Laboratory data

| formula | band gap [eV], experimental |
|---|---|
| GaAs0.6P0.4 (direct, 300 K) | 1.93 |
| GaSe (hexagonal, direct, 300 K) | 2.2 |
| GaAs (approximate value) | 1.45 |
| SiC (6H) | 3.02 |
| SiC (2H, average over anisotropy, 300 K) | 3.3 |
| ZnS (free-standing bulk, direct at zone centre) | 3.76 |
| ZnGeP2 (I-42d, chalcopyrite, pseudo-direct, 300 K) | 2.0 |
| B (thermal gap from intrinsic region above 200 C, Hall effect) | 1.38 |
| CuInGeSe4 (tetragonal) | 1.23 |
| In0.73Ga0.27As0.58P0.42 (film, n-type, LPE, 300 K) | 0.98 |
| SiC (hexagonal (listed as wurtzite)) | 2.99 |
| SiO2 (amorphous, film, approximate, thermally grown) | 9.0 |
| CdS (P63mc, wurtzite, 0 K) | 2.58 |
| PbTe (77 K) | 0.22 |
| Al0.26Ga0.74As (film) | 1.75 |
| NiS2 (vaesite, approximate value, 300 K) | 0.27 |